Experiments find that Ti0.98Al0.02 (chemical diffusion, for Al, 1256 to 1523 K) has a diffusion prefactor D0 of 1.4e-05 cm²/s.
Experiment gives Al2O3 (polycrystal, for Pm, 1623 to 1813 K) a diffusion prefactor D0 of 1e+08 cm²/s.
Experiments find that Ca (Im-3m, bcc, for Ca, 773 to 1073 K) has a diffusion prefactor D0 of 8.3 cm²/s.
Experiment gives Fe0.81V0.19 (polycrystal, for V, 1273 to 1723 K) a diffusion prefactor D0 of 1.7 cm²/s.
Experiment gives TiAl (P4/mmm, L1_0, fit below 1470 K, for Fe) a diffusion prefactor D0 of 0.027 cm²/s.
Experiments find that GaSb (component labelled II, for Fe, 773 to 923 K) has a diffusion prefactor D0 of 500 cm²/s.
Experiments find that Pd80Si20 (amorphous, hydrogen content unknown, for H) has a diffusion prefactor D0 of 0.003 cm²/s.
Experiments find that Th (α, solid solution range, for N, 1118 to 1763 K) has a diffusion prefactor D0 of 0.0021 cm²/s.